Laboratory data

formula & method & hole mobility [cm²/(V s)] \\
\hline
Sb2Te3 (R-3m, tetradymite, 298 K) & experiment & 360 \\
ZnSb (Pbca, orthorhombic) & experiment & 700 \\
Bi1.6Sb0.4Te3 (1.1e+19 carriers per cm³, conductivity mobility, in the basal plane, 298 K) & experiment & 516 \\
Cu2S (2.4e+19 carriers per cm³, p-type, stoichiometric, 300 K) & experiment & 14 \\
SiC & experiment & 10 \\
GaAs (film, 3e+17 carriers per cm³, p-type, MOCVD, V/III 10, 77 K) & experiment & 187 \\
ZnO (film, 1.2e+14 carriers per cm³, p-type, N-doped, Zn3N2 oxidized at 600 C, Hall) & experiment & 3.52 \\
ZnSe (F-43m, zincblende, high purity, 300 K) & experiment & 28 \\
ZnSe (F-43m, sphalerite) & experiment & 23 \\
Te (very pure, lightly doped, 298 K) & experiment & 1000 \\
SnTe (300 K) & experiment & 510 \\
C (Fd-3m, film, 3.1e+14 carriers per cm³, diamond, B-doped, homoepitaxial layer, 298 K) & experiment & 427 \\
GaSb (F-43m, sphalerite, 298 K) & experiment & 1400 \\
SnSe (polycrystal, 2.1e+17 carriers per cm³, undoped, ball-milled 50 h, sintered 0.5 h, Hall) & experiment & 1.59 \\
AlSb (highest experimental value, Hall, 77 K) & experiment & 4000 \\
La0.96Sr0.04CrO3 (film, perovskite, Hall) & experiment & 0.0095 \\